NiAsS (at 580 nm, gersdorffite, natural mineral, polished section) | measured | reflectance 45.3 %
Fe3O4 (magnetite, rounded value) | measured | reflectance 21 %
AlSb (at 20000 nm, polished surface) | measured | reflectance 24 %
Au (at 400 nm) | measured | reflectance 32 %
Rh (film, at 600 nm, freshly evaporated mirror coating, 293 K) | measured | reflectance 79.5 %
Se (P3121, at 700 nm, trigonal, along c) | measured | reflectance 34.6 %
Rh (at 546 nm) | measured | reflectance 77.1 %
Au (at 10600 nm, listed for 9-11 um band) | measured | reflectance 97.7 %